formula	Debye temperature (lab-measured) [K]
Mg (fitted to entropy at T, calorimetric, 140 K)	322
NH4Br (Pm-3m, CsCl type, elastic)	177
NbNi2Sn (Fm-3m, Heusler)	208
Ag (Debye-function fit to heat capacity data, calorimetric)	215
Ag (moderate-temperature value)	215
Ni (Fm-3m, fcc, from specific heat between θ/2 and θ, calorimetric)	390
TiC (calorimetric)	860
Cd3As2 (I41cd, α, tetragonal)	258
Ti0.8619Cr0.1381 (β, derived from measured elastic constants by VRH averaging, elastic, 298 K)	345
Pt (from heat capacity at moderate temperatures, calorimetric)	220
Tl (hcp)	78
CdF2 (Fm-3m, fluorite, elastic)	337
LaAl2 (calorimetric)	331
KCl (from room-temperature elastic constants, elastic, 298 K)	221
Pt (chosen to fit specific heat at 100-300 K, calorimetric, 100 to 300 K)	225
YNi4Al (polycrystal, Haucke compound, calorimetric)	449.4
Ti3GeC2 (312 MAX phase, elastic)	728
Mg3Al2Si3O12 (pyrope, elastic, 298 K)	788
Cr (from temperature dependence of scattering, 10-297 K)	510
Ti (Debye fit near T = 0.3 theta, calorimetric)	355
ZnSnAs2 (I-42d, chalcopyrite, 0 K value, calorimetric)	266
Ni (Fm-3m, fcc)	465
Ga (orthorhombic, from specific heat between θ/2 and θ, calorimetric)	240
VSi2 (film, bilayer film, from parallel-resistor fit to resistivity curve, resistivity)	555